La0.9Sr0.1Cr0.95V0.05O3 (ceramic) | experimental | linear thermal expansion coefficient 9.9 10⁻⁶/K
Sc2(MoO4)3 (orthorhombic Sc2(WO4)3 type, along b, 183 to 298 K) | experimental | linear thermal expansion coefficient 11 10⁻⁶/K
Mo | experimental | linear thermal expansion coefficient 4.6 10⁻⁶/K
Cu (77 to 289 K) | experimental | linear thermal expansion coefficient 14 10⁻⁶/K
Ti (hcp, 293 to 373 K) | experimental | linear thermal expansion coefficient 8.2 10⁻⁶/K
Zn (273 to 373 K) | experimental | linear thermal expansion coefficient 31 10⁻⁶/K
Hg (solid, in the basal plane, 100 K) | experimental | linear thermal expansion coefficient 34 10⁻⁶/K
CaB6 (cubic) | experimental | linear thermal expansion coefficient 6.5 10⁻⁶/K
La0.8Sr0.2Cr0.5Mn0.5O3 (mean, in air, oxygen-nonstoichiometric, 793 to 1229 K) | experimental | linear thermal expansion coefficient 10 10⁻⁶/K
Ga2O3 (β, above room temperature, relative to room temperature, along [001]) | experimental | linear thermal expansion coefficient 3.1 10⁻⁶/K
Nb2O5 | experimental | linear thermal expansion coefficient -1 10⁻⁶/K
Be (polycrystal, 298 to 373 K) | experimental | linear thermal expansion coefficient 11 10⁻⁶/K
CsF (298 K) | experimental | linear thermal expansion coefficient 32 10⁻⁶/K
Fe2Si2O6 (orthoferrosilite, mean from room temperature, along c) | experimental | linear thermal expansion coefficient 17 10⁻⁶/K
Li2Al2Si3O10 (polycrystal, 293 to 673 K) | experimental | linear thermal expansion coefficient -1.9 10⁻⁶/K
B4C (rhombohedral) | experimental | linear thermal expansion coefficient 6.1 10⁻⁶/K